Experimental results

Experiment gives InSb (Immm, P3 (Immm), to intermediate phase of unknown structure, approximate, 298 K) a transition pressure of 17 GPa.
Experiment gives Cu2OSeO3 (to a lower-symmetry structure, first transition, approximate) a transition pressure of 5.5 GPa.
Experiment gives CoI2 (insulator to metal (Mott) transition, electronic) a transition pressure of 12 GPa.
Experiments find that InSb (F-43m, zincblende, to orthorhombic P4 (InSb IV), increasing pressure) has a transition pressure of 3 GPa.
Experiments find that InSb (F-43m, zincblende, to beta-Sn structure (P2), increasing pressure) has a transition pressure of 2 GPa.
Experiments find that Rb (to Rb-III, 300 K) has a transition pressure of 14 GPa.
Experiment gives Y (P63/mmc, hcp, to 9R) a transition pressure of 10 GPa.
Experiments find that BAs (F-43m, zincblende, to amorphous, on loading) has a transition pressure of 125 GPa.
Experiment gives LiInCr4O8 (F-43m, powder, cubic F-43m, to tetragonal I-4m2 (HP-1), on compression, non-hydrostatic above 10 GPa) a transition pressure of 14 GPa.
Experiments find that KNO3 (III, to IV, 487.7 K) has a transition pressure of 0.88 GPa.
Experiment gives Bi (second polymorphic transition with large volume change, from high-pressure phase) a transition pressure of 2.7 GPa.
Experiment gives Fe2SiO4 (to amorphous, irreversible, metastable amorphization) a transition pressure of 39 GPa.